| Compound | Band gap (eV) |
|---|---|
| Al2La | 0 |
| aluminum | 0 |